Measured properties

Experiments find that SiO2 (α-quartz, left-handed) has a piezoelectric coefficient d14 of 0.7 pC/N.